Reported measurements

[lab-measured] Pr (hexagonal, 293 K): thermal conductivity = 12 W/(m K)